Measured properties

Experiments find that Y2Fe17 (R-3m, Th2Zn17 type, 18h site, for Fe, 77 K) has a hyperfine field of 26.2 T. Experiment gives Zn0.6Fe2.4O4 (powder, spinel, tetrahedral A site, fine co-precipitated powder, for Fe, 298 K) a hyperfine field of 45.2 T. Experiments find that EuO (ferromagnetic state, for Eu) has a hyperfine field of 30.77 T. Experiments find that PrCo12B6 (low-field line, Co in domains, for Co, 4.2 K) has a hyperfine field of 3.78 T. Experiments find that NpCu4Al8 (tetragonal, paramagnetic relaxation, no magnetic order by neutron diffraction, for Np, 4.2 K) has a hyperfine field of 330 T. Experiment gives Dy2Co7B3 (Co 6i1 site, first of two signals, for Co, 4.2 K) a hyperfine field of 8.63 T. Experiments find that Fe3O4 (magnetite, octahedral Fe2.5+ site, natural slightly non-stoichiometric meteoritic magnetite, for Fe, 300 K) has a hyperfine field of 46.27 T. Experiments find that Fe2TiO5 (powder, monoclinic, maximum of distribution, for Fe, 25 K) has a hyperfine field of 48.8 T. Experiments find that LuFe4B (2c site, for Fe, 77 K) has a hyperfine field of 20.4 T. Experiments find that BaCo0.2Zn0.2Ti0.4Fe11.2O19 (P63/mmc, polycrystal, M-type hexaferrite (magnetoplumbite), 2b site, for Fe, 298 K) has a hyperfine field of 38.6 T. Experiment gives YBa2Cu3O6 (Cu site, antiferromagnetically ordered state, for Cu) a hyperfine field of 7.665 T. Experiment gives Eu3Fe5O12 (Ia-3d, garnet, c site, other of two inequivalent, for Eu, 4.2 K) a hyperfine field of 62.3 T. Experiment gives Fe3Si (Fm-3m, D03, 4b site, 8 Fe nearest neighbours, bulk, approximate, for Fe) a hyperfine field of 31 T. Experiments find that Tb3Fe27Cr2 (polycrystal, site group 5 (Fe2, Fe4), for Fe, 4.2 K) has a hyperfine field of 19.8 T. Experiment gives Nd1.5Y1.5Fe5O12 (garnet, for Nd) a hyperfine field of 205 T. Experiments find that BaFe10.5Mn1.5O19 (powder, hexaferrite, 2a site, for Fe, 300 K) has a hyperfine field of 49.1 T. Experiments find that CuFe2O4 (spinel, B-site, for Fe, 298 K) has a hyperfine field of 52 T. Experiment gives AgFe2S3 (sternbergite, tetrahedral Fe2.5+, for Fe, 298 K) a hyperfine field of 27.8 T. Experiment gives Fe (powder, α, average field, unreacted Fe in Fe-Co powder mixture milled 3 h, for Fe, 300 K) a hyperfine field of 33 T. Experiments find that RbFeF4 (saturated low-temperature value, for Fe) has a hyperfine field of 53.4 T. Experiments find that BiFeO3 (rhombohedrally distorted perovskite, bulk, sextet 2 of two-sextet fit, for Fe, 298 K) has a hyperfine field of 49.4 T. Experiment gives Fe5Ge3 (P63/mmc, β, B8_2, 2c site, for Fe, 84 K) a hyperfine field of 24.5 T. Experiments find that Gd0.4Nd0.6Fe4B4 (Gd site, below magnetic ordering temperature; rare-earth content actually 1+epsilon, for Gd) has a hyperfine field of 25.6 T. Experiments find that Fe2O3 (powder, hematite, mineral phase in soil sample, for Fe, 77 K) has a hyperfine field of 53.1 T. Experiments find that Fe9S11 (smythite, sextet 3 of 3, for Fe, 298 K) has a hyperfine field of 30.3 T. Experiments find that Ni (Fe-57 impurity in Ni host, for Fe, 298 K) has a hyperfine field of 28 T. Experiments find that Fe (at dilute 161Dy impurity in the host, well-defined high-field component (55%), for Dy) has a hyperfine field of 450 T. Experiment gives Gd2Fe14B (4c site, for Fe, 298 K) a hyperfine field of 26.2 T. Experiment gives Fe3O4 (powder, tetrahedral A site, approximate, magnetite segregated from tin-doped magnetite in vacuo, for Fe, 730 K) a hyperfine field of 36 T. Experiment gives FeF3 (saturated value, for Fe) a hyperfine field of 62.2 T. Experiment gives Li0.5Mg0.08Cr1.25Fe1.197O4 (ceramic, spinel, tetrahedral A site, for Fe, 77 K) a hyperfine field of 48.8 T. Experiment gives Fe (Im-3m, film, bcc, bulk-like part of 6 nm layer on FeRh, initial state, 30 deg geometry, for Fe) a hyperfine field of 33.3 T.